Reported measurements

composition, source, density [g/cm³]
"CsClO4 (orthorhombic, 277 K)", experimental, 3.3
"Sn (I41/amd, β (white tin), 288 K)", experimental, 7.3
Fe3(PO4)2(OH)2 (barbosalite), experimental, 3.6
ErMn2O5 (Pbam), experimental, 6.8